Reported measurements

compound, source, zone-centre TO phonon [cm⁻¹]
GaSb, lab-measured, 228